Values from experiment

Researchers measured KF and found that its formation enthalpy is -576 kJ/mol.
Researchers measured TiC (Fm-3m, NaCl type, 293 K) and found that its formation enthalpy is -185 kJ/mol.
Researchers measured TiH2 (298 K) and found that its formation enthalpy is -144 kJ/mol.
When Ce3S4 (298 K) is measured, the formation enthalpy is -1650 kJ/mol.